Measured properties

According to lab measurements, SmLiGe2 (CaLiGe2 type) has a unit cell of a = 7.741 Å, b = 3.873 Å, c = 10.488 Å.
According to lab measurements, Tl2Fe3S4 (Cs2Mn3S4 type) has a unit cell of a = 5.397 Å, b = 10.587 Å, c = 13.313 Å.
According to lab measurements, Cu4Bi4Se9 (Pnma setting) has a unit cell of a = 32.69 Å, b = 4.12 Å, c = 12.2 Å.
In the laboratory, Pa2O5 (face-centred cubic) shows a unit cell of a = 5.446 Å.
In the laboratory, Ni60.5P1.1Sn38.4 (P63/mmc, InNi2 type, Ni3Sn2 HT, composition from EDX/WDS, annealed at 700 °C, in multiphase sample) shows a unit cell of a = 4.075 Å, c = 5.162 Å.
According to lab measurements, Mg12NdY (β′, base-centred orthorhombic, metastable precipitate in aged Mg-Y-Nd alloy) has a unit cell of a = 6.4 Å, b = 22.3 Å, c = 5.2 Å.
In the laboratory, CaB6 (cubic hexaboride) shows a unit cell of a = 4.145 Å.
According to lab measurements, NO2 (NO2 type (C26), cubic) has a unit cell of a = 7.77 Å.